Hg0.972Co0.028S (F-43m, sphalerite, to cinnabar, 923 K) by measurement -> transition pressure 1.7 GPa
ZrSiO4 (I41/amd, zircon, to reidite, onset on compression, 298 K) by measurement -> transition pressure 19.5 GPa
HfO2 (first high-pressure orthorhombic, to second high-pressure orthorhombic phase) by measurement -> transition pressure 15 GPa
CaSe (Fm-3m, NaCl type, to CsCl type) by measurement -> transition pressure 38 GPa
ZnTe (cinnabar, to orthorhombic structure) by measurement -> transition pressure 11 GPa
HgTe (F-43m, zincblende, to cinnabar, on pressure increase, 298 K) by measurement -> transition pressure 1.3 GPa
Hg (β, body-centred tetragonal, to gamma-Hg, orthorhombic) by measurement -> transition pressure 12 GPa
KNO3 (between modifications II and III, 333 K) by measurement -> transition pressure 0.2305 GPa
Pb2ScTaO6 by measurement -> transition pressure 1.9 GPa
HgCl2 (423 K) by measurement -> transition pressure 1.2356 GPa
Ce (Fm-3m, α fcc, to α″ (monoclinic cm(2); structure disputed), 298 K) by measurement -> transition pressure 5.1 GPa
ZnSe (Fm-3m, NaCl type, to Cmcm structure, continuous, first appearance on pressure increase) by measurement -> transition pressure 30 GPa